Take the band gap of Ag2Te to be 0.06 eV. In2Mo6Te6 is a metal, with no band gap. SbTeI is characterized by a band gap of 1.28 eV. The band gap in SnTe amounts to 0.18 eV.